Reported measurements

Experiment gives Bi2Sr2CaCu2O8 (2212) a unit cell of c = 30.6 Å.

Experiments find that CrCl3 (CrCl3 type) has a unit cell of a = 6 Å, c = 17.3 Å.

Experiment gives Al2O3 (δ, tetragonal) a unit cell of a = 7.94 Å, c = 23.5 Å.

Experiments find that Sr0.76Nd0.24CuO2 (film, tetragonal infinite layer, epitaxial on (100) SrTiO3, along c) has a unit cell of c = 3.27 Å.

Experiments find that La2(SO4)3(H2O)9 (hexagonal) has a unit cell of a = 10.98 Å, c = 8.13 Å.

Experiments find that CoAs3 (skutterudite, 298 K) has a unit cell of a = 8.206 Å.

Experiments find that Mn1.08Bi (P63/mmc, quenched high-temperature phase (QHTP), hexagonal, quenched, metastable; hexagonal cell description) has a unit cell of a = 4.34 Å, c = 5.97 Å.

Experiments find that Na6P6O18(H2O)6 (Ccmb setting) has a unit cell of a = 11.58 Å, b = 18.54 Å, c = 10.48 Å.

Experiment gives SiO2 (fibrous silica, orthorhombic, 293 K) a unit cell of a = 4.7 Å, b = 5.2 Å, c = 8.4 Å.

Experiment gives Na21Fe(SO4)10Cl3 (I-43d, d'ansite-(Fe)) a unit cell of a = 15.882 Å.

Experiment gives PbSO4 (anglesite, orthorhombic) a unit cell of a = 6.955 Å.

Experiment gives Rb2TmCl5 (powder, Cs2DyCl5 type) a unit cell of a = 14.621 Å, b = 9.465 Å, c = 7.271 Å.

Experiments find that (XeF3)(BiF6) has a unit cell of a = 5.698 Å, b = 7.811 Å, c = 8.854 Å.

Experiments find that Cs2O (R-3m, anti-CdCl2 type) has a unit cell of c = 18.819 Å.

Experiment gives Ca5Si6O16(OH)2(H2O)6 (plombierite) a unit cell of a = 11.25 Å, b = 7.344 Å, c = 27.99 Å.

Experiments find that Ba2Ca0.5Al5Si11O32(H2O)12 (harmotome) has a unit cell of a = 9.879 Å, b = 14.139 Å, c = 8.693 Å.

Experiments find that UHg3 (hexagonal) has a unit cell of a = 3.32 Å, c = 4.878 Å.

Experiment gives AlO(OH) (boehmite) a unit cell of a = 2.866 Å.

Experiment gives HgTe (77 K) a unit cell of a = 6.461 Å.

Experiment gives Na2CO3 (powder, 93 K) a unit cell of a = 8.868 Å, b = 5.22 Å, c = 5.971 Å.

Experiment gives Cs3Sb (Cs3Sb type (or BiF3 type)) a unit cell of a = 9.147 Å.

Experiment gives CuScS2 (P3m1, trigonal) a unit cell of c = 6.098 Å.

Experiment gives ThPd4 (Pm-3m, powder, L1_2 (Cu3Au type)) a unit cell of a = 4.11 Å.

Experiments find that BaAlF5 (α) has a unit cell of a = 13.71 Å, b = 5.604 Å, c = 4.93 Å.